Measured properties

Experiments find that HfSe2 (P-3m1) has a unit cell of a = 3.75 Å. Experiments find that Ga3Cs (I-4m2, Ga3Rb type) has a unit cell of a = 6.39 Å.